SiO2 (α-quartz) by measurement -> formation enthalpy -218 kcal/mol
LiReO4 (298 K) by measurement -> formation enthalpy -253 kcal/mol
Na3BiO4 (298 K) by measurement -> formation enthalpy -291 kcal/mol
Cu2S (298 K) by measurement -> formation enthalpy -20 kcal/mol
As (amorphous, β, relative to gray As, 298 K) by measurement -> formation enthalpy 1.6 kcal/mol